Laboratory data

compound	ferroelectric Curie temperature (measured) [°C]
LiTaO3	608
K0.95Li0.05Ta0.61Nb0.39O3	9.5
Pb3MgNb2O9 (approximate; field-induced ferroelectric phase to paraelectric at zero field; relaxor)	-60
CaBi2Ta2O9 (ceramic, bismuth layer-structured)	923
BaTiO3 (ceramic, approximate)	115
K0.4Na0.6NbO3 (ceramic, with KCN sintering additive, on heating)	394
PbFe0.5Nb0.5O3 (ceramic, approximate value, from dielectric anomaly)	98
BiFeO3 (approximate)	800
KTa0.52Nb0.48O3 (tetragonal perovskite, composition inferred from Curie point)	88
(NH4)2SO4 (Pna21, II (ferroelectric, Pna21))	-49.5
LiNbO3 (R3c)	1140
SrBi4Ti4O15 (approximate value)	530